In the laboratory, Fe2O3 (at 589 nm, hematite, mean over directions) shows a refractive index of 3.1.
In the laboratory, Ge (at 38000 nm) shows a refractive index of 4.
In the laboratory, KI (Fm-3m, at 589 nm, B1) shows a refractive index of 1.668.
In the laboratory, As2S3 (amorphous, at 1060 nm) shows a refractive index of 2.4.
According to lab measurements, BaHPO4 (at 589 nm, least principal value, 298 K) has a refractive index of 1.617.
According to lab measurements, BaTiO3 (at 589 nm, biaxial crystal, middle principal value, 293 K) has a refractive index of 2.401.
In the laboratory, Ta2O5 (film, at 550 nm, ion-beam sputtered, annealed) shows a refractive index of 2.153.
According to lab measurements, KDy(SO4)2(H2O) (P21/c, at 591 nm, greatest principal value, 298 K) has a refractive index of 1.594.
In the laboratory, ZnS (at 630 nm, uniaxial polymorph, in the basal plane) shows a refractive index of 2.354.
In the laboratory, SiO2 (amorphous, glass) shows a refractive index of 1.457.
In the laboratory, K2SO4 (arcanite, anisotropic crystal) shows a refractive index of 1.4947.
In the laboratory, SrLaAlO4 (at 589 nm, greatest principal value) shows a refractive index of 1.9865.
According to lab measurements, LiKPt(CN)4(H2O)3 (at 589 nm, middle principal value) has a refractive index of 1.6278.
In the laboratory, Na0.071Ca0.926K0.003Al1.926Si2.074O8 (at 589 nm, anorthite, natural, least principal value) shows a refractive index of 1.574.
According to lab measurements, Al (at 58.4 nm) has a refractive index of 0.72.
According to lab measurements, SiO2 (amorphous, at 230.2 nm, vitreous silica, type III silica, 744 K) has a refractive index of 1.529.
According to lab measurements, CaF2 (at 6250 nm) has a refractive index of 1.38.
According to lab measurements, Ca4Al2O6Br2(H2O)10 (at 589 nm, hexagonal, along c) has a refractive index of 1.546.
In the laboratory, SnO2 (typical value, along c) shows a refractive index of 2.1.
According to lab measurements, Al2SiO4F2 (at 589 nm, topaz, natural crystal, middle principal value) has a refractive index of 1.6104.
In the laboratory, Ni (at 690 nm, 298 K) shows a refractive index of 2.14.
In the laboratory, SrWO4 (at 589 nm, along c) shows a refractive index of 1.8719.
In the laboratory, NaAlSi2O6 (C2/c, at 589 nm, jadeite, middle principal value) shows a refractive index of 1.66.
According to lab measurements, Ga0.47In0.53As (F-43m, at 1650 nm, zincblende) has a refractive index of 3.56.
In the laboratory, SiO2 (tridymite, average) shows a refractive index of 1.47.
According to lab measurements, Al2SiO5 (Pnnm, at 589 nm, andalusite, mean of principal indices) has a refractive index of 1.64.
According to lab measurements, K2S4O6 (at 589 nm, middle principal value) has a refractive index of 1.6057.
According to lab measurements, Re (at 1600 nm, bulk) has a refractive index of 4.78.
In the laboratory, Ca2Fe5Si8O22(OH)2 (C2/m, at 589 nm, ferroactinolite, middle principal value) shows a refractive index of 1.689.
In the laboratory, Mg4.57Mn2.29Zn1.14(SO4)(OH)14(H2O)4 (at 589 nm, mooreite, middle principal value) shows a refractive index of 1.545.
According to lab measurements, CsBr (at 5000 nm) has a refractive index of 1.67.
According to lab measurements, KTa0.65Nb0.35O3 (at 633 nm, 4mm, in the basal plane) has a refractive index of 2.318.